{"formula": "K3PO3F2", "source": "measured", "melting point [°C]": 790}
{"formula": "GeBr4", "source": "measured", "melting point [°C]": 26.1}
{"formula": "K (bcc)", "source": "measured", "melting point [°C]": 63.5}
{"formula": "Y4Si3O12", "source": "measured", "melting point [°C]": 1949}
{"formula": "H3NBH3", "source": "measured", "melting point [°C]": 104.5}
{"formula": "NpCl4", "source": "measured", "melting point [°C]": 518}
{"formula": "CaAl2O4 (P21/c, monoclinic)", "source": "measured", "melting point [°C]": 1602}
{"formula": "NH4H2PO4 (tetragonal)", "source": "measured", "melting point [°C]": 190}
{"formula": "Sm2O3 (in air)", "source": "measured", "melting point [°C]": 2350}
{"formula": "TaC (approximate)", "source": "measured", "melting point [°C]": 3875}
{"formula": "TiP (dissociates above 1400 C)", "source": "measured", "melting point [°C]": 1990}
{"formula": "Ca(NbO3)2", "source": "measured", "melting point [°C]": 1560}
{"formula": "AlB12 (α)", "source": "measured", "melting point [°C]": 2162}
{"formula": "HI", "source": "measured", "melting point [°C]": -53}
{"formula": "Nb (bcc)", "source": "measured", "melting point [°C]": 2500}
{"formula": "KICl2", "source": "measured", "melting point [°C]": 60}
{"formula": "Cu2GeSe3 (diamond type)", "source": "measured", "melting point [°C]": 783}
{"formula": "NbBr5", "source": "measured", "melting point [°C]": 265.5}
{"formula": "ZrO2", "source": "measured", "melting point [°C]": 2709}
{"formula": "CdS (approximate)", "source": "measured", "melting point [°C]": 1500}
{"formula": "Bi2Te3 (tellurobismuthite)", "source": "measured", "melting point [°C]": 585}
{"formula": "CdSiO3", "source": "measured", "melting point [°C]": 1246}
{"formula": "La2C3 (incongruent (peritectic))", "source": "measured", "melting point [°C]": 1415}
{"formula": "LiBO2", "source": "measured", "melting point [°C]": 836}